- Ca12Al14O33 (mayenite): melting point (measured) 1455 °C